| Crystal | E_g (eV) |
|---|---|
| Na2BaSnS4 | 3.27 |
| Hg4Na | 0 |
| NaLa(WO4)2 | 4.07 |
| sodium tantalate (NaTaO3) | 4.0 |